Laboratory data

compound & method & Néel temperature [K] \\
\hline
ErNi2B2C & experiment & 6 \\
Ce3PtIn11 (lower transition TN, between two antiferromagnetic phases, in 0.1 T) & experiment & 2 \\